Experimental results

formula & method & Curie temperature [K] \\
\hline
Mn3.5Co0.5N (polycrystal, antiperovskite, ferrimagnetic ordering; second transition to noncollinear phase at 256 K) & experiment & 400 \\
Gd (approximate) & experiment & 290 \\
Cd0.3Fe1.7SnS4 (Fd-3m, spinel) & experiment & 202 \\
Nd2PdSi3 & experiment & 16 \\
Co2HfGa & experiment & 186 \\
DyFeNi4 & experiment & 426 \\
FeV2O4 (Fd-3m, spinel) & experiment & 109 \\
PrFe4Sb12 (Im-3, filled skutterudite) & experiment & 5 \\
Ni0.3Zn0.7Fe2O4 (Fd-3m, spinel) & experiment & 318 \\
GdFe10W2 (I4/mmm, ThMn12 type) & experiment & 569 \\
MoCl5 & experiment & 22 \\
Er0.15Dy0.85 (helix to planar ferromagnet) & experiment & 58 \\